- BeO (ceramic, 99.5% pure, 811 K): thermal conductivity (experimental) 69 W/(m K)
- BN (ceramic, parallel to pressing direction, 2.08 g/cm3, contains 6% B2O3, 373 K): thermal conductivity (experimental) 23 W/(m K)
- U3Si2 (P4/mbm, tetragonal, 1073 K): thermal conductivity (experimental) 25 W/(m K)
- Zn4Sb3 (β, lattice part, approximate, above 500 K): thermal conductivity (experimental) 0.3 W/(m K)
- V2AlC (211 MAX phase, 298 K): thermal conductivity (experimental) 48 W/(m K)
- Y2SiO5 (C2/c, doped with 5 at.% Yb): thermal conductivity (experimental) 3.7 W/(m K)
- Al2O3 (sapphire, 77 K): thermal conductivity (experimental) 960 W/(m K)
- KCl (300 K): thermal conductivity (experimental) 6.6 W/(m K)
- Bi2Te3 (2.3e+19 carriers per cm³, n-type, in the basal plane, 300 K): thermal conductivity (experimental) 2 W/(m K)
- Si3N4 (ceramic, β, textured tape-cast, z direction of sheet, 5 mass% Y2O3 additive, annealed 2773 K, along z): thermal conductivity (experimental) 52 W/(m K)
- Nb2AlC (lattice part, 298 K): thermal conductivity (experimental) 10 W/(m K)
- Se (in the basal plane, 80 K): thermal conductivity (experimental) 3.6 W/(m K)